Values from experiment

Q: What electron mobility has been measured for In2O3 (film, 2.1e+19 carriers per cm³, nanocrystalline film annealed in H2/N2, grain-boundary scattering, Hall)?
A: 5.2 cm²/(V s).

Task: give the experimental result for In2O3 (film, 4e+19 carriers per cm³, oxygen-deficient InxOy, sprayed, degenerate n-type).
Answer: electron mobility 30 cm²/(V s)

Task: give the experimental result for TiO2 (I41/amd, anatase, slightly nonstoichiometric).
Answer: electron mobility 40 cm²/(V s)

Q: What electron mobility has been measured for ZnO (film, 2e+19 carriers per cm³, n-type, Ga-doped, Hall, 298 K)?
A: 10 cm²/(V s).

Q: What electron mobility has been measured for Ga0.75In0.25P (1e+17 carriers per cm³, n-type, vapour-phase epitaxial on (100) GaAs, 300 K)?
A: 92 cm²/(V s).

Q: What electron mobility has been measured for GaAs (film, 7.9e+13 carriers per cm³, n-type, unintentionally doped epilayer, 77 K)?
A: 160000 cm²/(V s).

Task: give the experimental result for Pb0.99Gd0.01Te (2.5e+17 carriers per cm³, nominal Gd content, approximate value, Hall, 4.2 K).
Answer: electron mobility 4000000 cm²/(V s)

Task: give the experimental result for CdO.
Answer: electron mobility 65 cm²/(V s)

Task: give the experimental result for SnO2 (film, 2.7e+20 carriers per cm³, F-doped, 0.96% F:Sn, sprayed coating, DC electrical, 298 K).
Answer: electron mobility 33 cm²/(V s)

Q: What electron mobility has been measured for GaN (P63mc, film, 2.3e+17 carriers per cm³, wurtzite, n-type, 3 um epilayer on c-axis sapphire, AlN buffer, Hall, 300 K)?
A: 293 cm²/(V s).

Q: What electron mobility has been measured for ZnO (film, heavily Ga,In-codoped (3 wt% Ga2O3, 0.25 wt% In2O3 source), 994.0 nm thick, on glass, Hall, 298 K)?
A: 36.6 cm²/(V s).

Task: give the experimental result for Kr (solid, drift, 113 K).
Answer: electron mobility 3700 cm²/(V s)

Task: give the experimental result for SiC (4H, low-field, n-type, doping 1e17 cm-3).
Answer: electron mobility 610 cm²/(V s)

Q: What electron mobility has been measured for Fe3O4 (film, 8.9e+21 carriers per cm³, effective, 27 nm epitaxial film, slope at 30 T, Hall, 295 K)?
A: 0.072 cm²/(V s).

Q: What electron mobility has been measured for GaAs (low field, without impurity scattering, 300 K)?
A: 8550 cm²/(V s).

Q: What electron mobility has been measured for InP (4.9e+15 carriers per cm³, n-type, Ag-diffused at 800 °C, 9.0e15 cm-3 Ag, Hall)?
A: 1910 cm²/(V s).

Q: What electron mobility has been measured for GaAs (Si-diffused surface layer, compensated, annealed 1050 C 10 s, sheet density 1.57e14 cm-2, Hall)?
A: 777 cm²/(V s).

Task: give the experimental result for MgIn2O4 (Fd-3m, film, 2.1e+21 carriers per cm³, spinel, degenerate n-type epitaxial film with grain boundaries and dislocations, Hall).
Answer: electron mobility 14 cm²/(V s)

Q: What electron mobility has been measured for Al0.192Ga0.282In0.526As (film, undoped n-type, lattice-matched to InP, 298 K)?
A: 5100 cm²/(V s).

Q: What electron mobility has been measured for Ca12Al14O33 (film, 1.3e+21 carriers per cm³, electron-doped by removal of cage oxygen, metallic, polycrystalline film, Hall)?
A: 2.5 cm²/(V s).

Q: What electron mobility has been measured for Ge (Fd-3m, diamond, 77 K)?
A: 35000 cm²/(V s).

Task: give the experimental result for CdS.
Answer: electron mobility 440 cm²/(V s)